Measured properties

formula & method & unit cell \\
\hline
Co(OH)2 (P-3m1, α) & experiment & a = 3.09 Å, c = 8 Å \\
Ti0.5Nb0.5S2 (P-3m1) & experiment & a = 3.387 Å, c = 5.784 Å \\
NaLa9(SiO4)6O2 (P63/m, apatite) & experiment & a = 9.69 Å \\
SiO2 (high cristobalite, 573 K) & experiment & a = 7.12 Å \\
TaCr2 (P63/mmc, C14) & experiment & a = 4.92 Å, c = 8.05 Å \\
EuBa2Cu3O7 (ceramic, orthorhombic YBa2Cu3O7 type) & experiment & a = 3.85 Å, b = 3.9 Å, c = 11.7 Å \\
KMnF4(H2O) (powder, 100 K) & experiment & a = 13.781 Å, b = 6.16 Å, c = 10.376 Å \\
Li3TiF6 (α, cryolite-related orthorhombic) & experiment & a = 9.62 Å, b = 8.55 Å, c = 5.09 Å \\
Pb(Ni0.3333Sb0.6667)0.04(Zr0.52Ti0.48)0.96O3 (powder, tetragonal perovskite, calcined powder, coexisting rhombohedral phase) & experiment & a = 4.037 Å, c = 4.112 Å \\
SnS (orthorhombic) & experiment & a = 4.34 Å, b = 3.99 Å, c = 11.2 Å \\
La (β, fcc) & experiment & a = 5.296 Å \\
Ba(Gd0.5Re0.5)O3 (Fm-3m, (NH4)3FeF6 type ordered perovskite) & experiment & a = 8.431 Å \\
Bi4Ti3O12 (orthorhombic Aurivillius) & experiment & a = 5.45 Å, b = 5.41 Å, c = 32.82 Å \\
TiC (293 K) & experiment & a = 4.317 Å \\
Li2Co(WO4)2 & experiment & a = 4.9 Å, b = 5.59 Å, c = 5.83 Å \\
Al2Cu (θ' (tetragonal), precipitate in Al alloy matrix) & experiment & a = 4.06 Å, c = 5.8 Å \\